Experimental results

As measured, Zr (α) is found to have a unit cell of a = 3.237 Å, c = 5.15 Å.
Mn3GeN0.75 (I4/mcm, Cr3AsN type, tetragonal) was studied experimentally, and its unit cell equals a = 5.424 Å, c = 8.07 Å.
As measured, LiFeSnO4 (powder, ramsdellite, high-temperature form) is found to have a unit cell of a = 3.066 Å, b = 5.066 Å, c = 9.874 Å.
As measured, GdNi2.67Sn5.44 (Im-3) is found to have a unit cell of a = 11.854 Å.
Ti2.5Sb (P42/mmc, Ti2Bi type) was studied experimentally, and its unit cell equals a = 4.008 Å, c = 14.529 Å.
Ba(IO3)2(H2O) was studied experimentally, and its unit cell equals a = 9.061 Å, b = 7.988 Å, c = 9.918 Å.
As measured, Bi2Sr2CaCu2O8 (Bi2212, orthorhombic) is found to have a unit cell of a = 5.408 Å, b = 5.413 Å, c = 30.871 Å.
Al13Cr4Si4 (cubic F) was studied experimentally, and its unit cell equals a = 10.917 Å.
As measured, K2PtCl6 (Fm-3m, K2PtCl6 type, 120 K) is found to have a unit cell of a = 9.691 Å.
K7Fe4Te8 (orthorhombic l.t. form, 100 K) was studied experimentally, and its unit cell equals b = 8.668 Å, c = 17.155 Å.
As measured, NaBSi3O8 (reedmergnerite) is found to have a unit cell of a = 7.833 Å, b = 12.36 Å, c = 6.803 Å.
As measured, OsTe2 (Pa-3, pyrite) is found to have a unit cell of a = 6.369 Å.
CaMg(PO4)F (isokite, A2/a setting) was studied experimentally, and its unit cell equals a = 6.909 Å, b = 8.746 Å, c = 6.518 Å.
As measured, PbBi4S7 (orthorhombic, orthorhombic type with b = 3680 pm) is found to have a unit cell of a = 13.3 Å, b = 36.8 Å, c = 4.03 Å.
Ba3(B3O6)2 (R3c, β) was studied experimentally, and its unit cell equals c = 12.736 Å.
As measured, NH4Br (rock-salt) is found to have a unit cell of a = 6.914 Å.
TbCl3(H2O)6 (298 K) was studied experimentally, and its unit cell equals b = 6.51 Å.
As measured, Nb0.625Pt0.375 (P42/mnm, sigma, about 37.5 at.% Pt, quenched from 1000 C) is found to have a unit cell of a = 9.89 Å, c = 5.11 Å.
Pb(UO2)2(VO4)2(H2O)5 (curienite) was studied experimentally, and its unit cell equals a = 10.4 Å, b = 8.45 Å, c = 16.34 Å.
As measured, FeS (P4/nmm, mackinawite, listed as Fe(1+x)S) is found to have a unit cell of a = 3.674 Å, c = 5.033 Å.
NbN (ε, hexagonal) was studied experimentally, and its unit cell equals a = 2.952 Å.
MoS2 (hexagonal) was studied experimentally, and its unit cell equals a = 3.16 Å, c = 12.29 Å.
As measured, Cs2S5(H2O) (triclinic) is found to have a unit cell of a = 6.974 Å, b = 7.87 Å, c = 10.413 Å.
PuAl2 (Fd-3m, Cu2Mg type) was studied experimentally, and its unit cell equals a = 7.848 Å.
As measured, VO2 (M2, stabilised by slight Cr substitution, setting A112/m, unique axis c) is found to have a unit cell of a = 4.526 Å, b = 9.066 Å, c = 5.797 Å.
As measured, PbF2 (orthorhombic C23) is found to have a unit cell of a = 6.442 Å, b = 3.899 Å, c = 7.65 Å.
As measured, Ca2Y8(SiO4)6O2 (P63/m, apatite) is found to have a unit cell of a = 9.34 Å, c = 6.77 Å.
NbOCl3 (P42/mnm, tetragonal) was studied experimentally, and its unit cell equals a = 10.87 Å, c = 3.96 Å.
CuB2O4 (I-42d, 298 K) was studied experimentally, and its unit cell equals a = 11.497 Å, c = 5.629 Å.
As measured, TlVF4 (tetragonal, 298 K) is found to have a unit cell of a = 7.43 Å, c = 12.64 Å.
As measured, ZnCr2Se4 (cubic) is found to have a unit cell of a = 10.443 Å.
As measured, FeO(OH) (α (goethite), 298 K) is found to have a unit cell of a = 4.596 Å, b = 9.957 Å, c = 3.021 Å.